Laboratory data

formula & method & resistivity [μΩ cm] \\
\hline
TaBe12 (ceramic, 1533 K) & experiment & 138.5 \\
Ir (273 K) & experiment & 4.85 \\
W (wire, 293 K) & experiment & 5.51 \\
Sc (298 K) & experiment & 55.6 \\